When K2Zn(NH2)4 is measured, the unit cell is a = 6.76 Å, b = 7.56 Å, c = 7.99 Å. Researchers measured LiMgBO3 and found that its unit cell is a = 5.161 Å, b = 8.88 Å, c = 9.911 Å. Researchers measured HoP5O14 (type III) and found that its unit cell is a = 8.72 Å, b = 12.71 Å, c = 8.926 Å. When CaSO4(H2O)2 (gypsum, I2/a cell) is measured, the unit cell is c = 6.522 Å. When Ca2Gd8Si6O26 (apatite) is measured, the unit cell is a = 9.39 Å, c = 6.87 Å. When Nd(OH)2Cl (1s monoclinic) is measured, the unit cell is a = 6.214 Å. When BiSr0.8Ca0.76Cu1.2O4.5 (ceramic, Bi-2212, double CuO2 layer, phase in multiphase sintered specimen, EPMA composition) is measured, the unit cell is c = 30.7 Å. When Ti0.9Rh0.1 (Im-3m, bcc (βTi)) is measured, the unit cell is a = 3.242 Å. Researchers measured ZnSO4 (zincosite) and found that its unit cell is a = 8.604 Å, b = 6.746 Å, c = 4.774 Å. When Se (trigonal) is measured, the unit cell is a = 4.366 Å, c = 4.954 Å. Researchers measured Ni(UO2)2(AsO3)2(H2O)7 (dymkovite) and found that its unit cell is a = 17.99 Å, b = 7.034 Å, c = 6.634 Å. Researchers measured EuOF (PbCl2 type, metastable, made at high pressure) and found that its unit cell is a = 3.76 Å, b = 6.16 Å, c = 6.81 Å. When Fe (Fm-3m, fcc γ, 1185 K) is measured, the unit cell is a = 3.65 Å. Researchers measured ZrSiO4 (I41/a, scheelite-type, high-pressure phase) and found that its unit cell is a = 4.73 Å, c = 10.48 Å. Researchers measured UTa2Al21 and found that its unit cell is a = 10.33 Å, c = 14.609 Å. When Fe2TmH3.5 (cubic) is measured, the unit cell is a = 7.781 Å.